## Zn4Si2O7(OH)2(H2O) (Imm2, hemimorphite, adiabatic, Hashin-Shtrikman average from single-crystal moduli, 298 K)
Experimental results
bulk modulus: 74 GPa

## Sn (tetragonal, adiabatic, 423 K)
Experimental results
bulk modulus: 53 GPa

## Bi2Sr2CaCu2O8
Experimental results
bulk modulus: 63 GPa

## Ca (isothermal, 298 K)
Experimental results
bulk modulus: 18 GPa

## NaCl (adiabatic, 449 K)
Experimental results
bulk modulus: 24 GPa

## Fe3O4 (Pnma, calcium ferrite type, K' equal to 4)
Experimental results
bulk modulus: 202 GPa

## BeS
Experimental results
bulk modulus: 105 GPa

## KBr (Fm-3m, rocksalt, isothermal, from compiled elastic constants, 298 K)
Experimental results
bulk modulus: 15 GPa

## GeO2 (amorphous)
Experimental results
bulk modulus: 23 GPa

## MgAl2SiO5(OH)2 (powder, chloritoid, K0' = 4)
Experimental results
bulk modulus: 126 GPa

## SrMoO4 (adiabatic, Hill average from single-crystal elastic constants)
Experimental results
bulk modulus: 73 GPa

## Co (hexagonal, Reuss value from single-crystal elastic constants, 298 K)
Experimental results
bulk modulus: 190 GPa

## Al2O3 (ceramic, spark plasma sintered, about 99% dense)
Experimental results
bulk modulus: 237 GPa

## C (Fd-3m, diamond, natural isotopic composition (13C fraction 0.01105))
Experimental results
bulk modulus: 445 GPa

## MgO (periclase)
Experimental results
bulk modulus: 160 GPa

## Fe2SiO4 (isothermal, 298 K)
Experimental results
bulk modulus: 137 GPa

## MgF2 (PdF2 type)
Experimental results
bulk modulus: 123 GPa

## Cu (cold-worked)
Experimental results
bulk modulus: 140 GPa

## LiCl (Fm-3m, NaCl structure, Murnaghan fit to 45 kbar)
Experimental results
bulk modulus: 32 GPa

## MgO (Fm-3m, rock salt, adiabatic, from single-crystal constants, 300 K)
Experimental results
bulk modulus: 163 GPa

## CaCO3 (calcite III, high-pressure phase, extrapolated to zero pressure)
Experimental results
bulk modulus: 84 GPa

## Ti2AlC (MAX phase, hexagonal)
Experimental results
bulk modulus: 144 GPa

## SiO2 (polycrystal, trigonal, 293 K)
Experimental results
bulk modulus: 38 GPa

## BaS (6-coordinate)
Experimental results
bulk modulus: 55 GPa

## Al2SiO5 (andalusite, Reuss average from single-crystal constants)
Experimental results
bulk modulus: 158 GPa

## ZnO (P63mc, wurtzite)
Experimental results
bulk modulus: 143 GPa

## Mg
Experimental results
bulk modulus: 34 GPa

## SrO (polycrystal, cubic, 293 K)
Experimental results
bulk modulus: 82 GPa

## ZnO (adiabatic)
Experimental results
bulk modulus: 139 GPa

## Mg2SiO4 (Pnma, forsterite, adiabatic, 298 K)
Experimental results
bulk modulus: 128 GPa

## Br (solid)
Experimental results
bulk modulus: 14 GPa

## FeTiO3 (R-3, ilmenite, refined with K' = 8)
Experimental results
bulk modulus: 170 GPa